Experimental results

| composition | transverse speed of sound [m/s], lab-measured |
|---|---|
| AlAs (along [001], 4 K) | 3960 |
| LiNbO3 (shear horizontal, 36° YX cut, along a) | 4800 |
| Nd | 1440 |
| Pt | 1690 |
| Ti (hexagonal, polarised perpendicular to c, in the basal plane) | 2795 |
| SnTe | 1750 |
| Al63Cu25Fe12 (icosahedral quasicrystal) | 3650 |
| Si3N4 (ceramic) | 6204 |
| SiO2 (quartz, AT-cut thickness shear, constant field) | 3320 |
| Zn4Si2O7(OH)2(H2O) (hemimorphite, single observed shear mode, near a-c plane; along = direction cosines, along [0.64,0.003,-0.769], 298 K) | 2944 |
| Ba0.4Na0.2NbO3 (orthorhombic mm2, thickness shear, piezoelectrically stiffened, along a) | 3640 |
| SiO2 (quartz, along y) | 3850 |